Experimental results

- TmMn6Sn6: Curie-Weiss temperature (experimental) 304 K
- NiCl2: Curie-Weiss temperature (experimental) 68 K
- MnS (fcc Mn lattice): Curie-Weiss temperature (experimental) -528 K
- NdCo2Ge2: Curie-Weiss temperature (experimental) -5.5 K
- Co3(PO4)2: Curie-Weiss temperature (experimental) -20 K
- CoSO4(H2O)7: Curie-Weiss temperature (experimental) -14 K
- CeB6 (fit 80-300 K): Curie-Weiss temperature (experimental) -76 K
- MnWO4: Curie-Weiss temperature (experimental) -72 K
- YbAlO3 (powder, Curie-Weiss fit above 700 K): Curie-Weiss temperature (experimental) -37 K
- CoO: Curie-Weiss temperature (experimental) -320 K
- TiF3 (R-3c, VF3 type): Curie-Weiss temperature (experimental) -75 K
- Dy (α, polycrystal or average): Curie-Weiss temperature (experimental) 153 K
- HoP: Curie-Weiss temperature (experimental) 4.2 K
- CeRhSn (P-62m, polycrystal, ZrNiAl type, preferentially oriented grains, fit above 100 K, along c): Curie-Weiss temperature (experimental) -112 K
- LaCo2P2 (along [100]): Curie-Weiss temperature (experimental) 135 K
- AmO2 (Fm-3m, polycrystal, fluorite, fit 50-100 K): Curie-Weiss temperature (experimental) -41 K